Laboratory data

RbTmP2O7 (NaFeP2O7 (I) type) was studied experimentally, and its unit cell equals a = 7.66 Å, b = 10.85 Å, c = 8.61 Å.
As measured, H2O (P63/mmc, ice I (hexagonal), 98 K) is found to have a unit cell of a = 4.48 Å, c = 7.31 Å.
TiC0.921 (296 K) was studied experimentally, and its unit cell equals a = 4.32 Å.
As measured, Na5Sn3Tl is found to have a unit cell of a = 7.34 Å, b = 13.44 Å, c = 11.41 Å.